- Bi12GeO20 (at 510 nm): refractive index (measured) 2.5
- LiYF4 (middle principal value): refractive index (measured) 1.5
- Ca3Fe2(SiO4)3 (Ia-3d, at 589 nm, garnet (demantoid)): refractive index (measured) 1.9
- NaCl: refractive index (measured) 1.5
- BeO (at 450 nm, in the basal plane): refractive index (measured) 1.7
- LaB3O6 (at 589 nm, middle principal value): refractive index (measured) 1.8
- GaN (P63mc, at 1240 nm, wurtzite): refractive index (measured) 2.3
- SiO2 (film, at 193 nm, ion beam sputtered): refractive index (measured) 1.6
- CuSO4 (Pnma, at 589 nm, chalcocyanite, middle principal value): refractive index (measured) 1.7
- TiO2 (orthorhombic, 293 K): refractive index (measured) 2.6
- Mg2Ca0.2Fe0.5Al5.3Si4O17.6(OH)2.4 (at 589 nm, yoderite, middle principal value): refractive index (measured) 1.7
- CuFe2(SO4)4(H2O)6 (P21/c, at 589 nm, ransomite, least principal value): refractive index (measured) 1.6
- TiO2 (P42/mnm, at 450 nm, rutile, in the basal plane): refractive index (measured) 2.8
- MoSe2 (monolayer, at 633 nm): refractive index (measured) 4.6
- CdS (at 589 nm): refractive index (measured) 2.5
- RbClO4 (at 589 nm, middle principal value, 298 K): refractive index (measured) 1.5